Sr(Ni0.5Mo0.5)O3 (tetragonal perovskite) | lab-measured | unit cell a = 3.924 Å, c = 3.947 Å
MoO3 (α, orthorhombic) | lab-measured | unit cell a = 3.963 Å, b = 13.86 Å, c = 3.696 Å
BaMnF5(H2O) | lab-measured | unit cell a = 5.37 Å, b = 8.172 Å, c = 6.28 Å
CeSi (FeB type) | lab-measured | unit cell a = 8.302 Å, b = 3.962 Å, c = 5.964 Å
Ca10(PO4)6(OH)2 (apatite) | lab-measured | unit cell a = 9.421 Å
PbGa12O19 (P63/mmc, magnetoplumbite, along a) | lab-measured | unit cell a = 5.82 Å
AgSm5S8 (I-43d, Th3P4 type) | lab-measured | unit cell a = 8.444 Å
Pb3(AsO4)2 | lab-measured | unit cell a = 7.553 Å, b = 6.046 Å, c = 9.32 Å
Cu (cubic) | lab-measured | unit cell a = 3.615 Å
ZrO2 (P42/nmc, tetragonal, face-centred (fluorite-like) cell) | lab-measured | unit cell a = 5.094 Å, c = 5.177 Å
Cu4GeCo4Sn12S32 (tetragonal) | lab-measured | unit cell a = 7.157 Å, c = 10.109 Å
CaCO3 (aragonite, Pmcn setting) | lab-measured | unit cell c = 5.738 Å